Measured properties

[experimental] SiO2 (amorphous, at 3370 nm, fused silica): refractive index = 1.4099
[experimental] Ca3Al2(SiO4)3 (at 671 nm, grossular, natural mineral): refractive index = 1.7399
[experimental] Al2O3 (R-3c, at 300 nm, sapphire, in the basal plane): refractive index = 1.814
[experimental] HNaNH4AsO4(H2O)4 (at 589 nm, middle principal value): refractive index = 1.4663